Measured properties

Ga2O3 (C2/m, β, in ambient air, approximate) by measurement -> melting point 1793 °C
LaTe (Fm-3m, NaCl type) by measurement -> melting point 1725 °C
K2BaBr4 by measurement -> melting point 632 °C
InCl3 (monoclinic) by measurement -> melting point 586 °C
Li3N by measurement -> melting point 849 °C
PbI2 (CdI2 structure) by measurement -> melting point 412 °C
NH4Cl(NH3)3 (solid) by measurement -> melting point 10.7 °C
ZnP2 by measurement -> melting point 1040 °C
BaGeF6 (approximate) by measurement -> melting point 665 °C
Mn2TiO4 by measurement -> melting point 1450 °C
SrCl2(KCl)2 by measurement -> melting point 597 °C
Fe2O3 (hematite) by measurement -> melting point 1570 °C
MgF2 by measurement -> melting point 1240 °C
TaC (cubic) by measurement -> melting point 4000 °C
Ta4HfC5 (approximate value) by measurement -> melting point 4000 °C
Cd (approximate) by measurement -> melting point 320 °C
USi2 (congruent) by measurement -> melting point 1700 °C
Fe2O3 (R-3c, hematite) by measurement -> melting point 1565 °C
Li2MoO4 by measurement -> melting point 705 °C
Pb3(VO4)2 by measurement -> melting point 952 °C
AlBr3(H2O)6 by measurement -> melting point 93 °C
RbNiCl3 (P63/mmc, CsNiCl3 type, approximate, within 10 C) by measurement -> melting point 760 °C
Bi (metallic allotrope) by measurement -> melting point 271 °C
BaTi4O9 by measurement -> melting point 1432 °C
PoCl4 (monoclinic) by measurement -> melting point 300 °C
Mo2C (hexagonal close-packed) by measurement -> melting point 2615 °C
MnSiO3 (rhodonite) by measurement -> melting point 1273 °C
CaUO4 by measurement -> melting point 1800 °C
PbCrO4 (crocoite) by measurement -> melting point 844 °C
Mo2B5 (hexagonal) by measurement -> melting point 2140 °C
TaN by measurement -> melting point 3360 °C
HoB2 (hexagonal) by measurement -> melting point 2200 °C